Laboratory data

| composition | refractive index, measured |
|---|---|
| KH2PO4 (at 1500 nm, along c) | 1.458 |
| MgBaF4 (at 644.025 nm, middle principal value, 295 K) | 1.4652 |
| U2V6O21(H2O)15 (at 589 nm, uvanite, biaxial crystal) | 1.879 |
| SiO2 (at 589 nm, silica-ZSM-12, mean index, guest-free microporous framework) | 1.403 |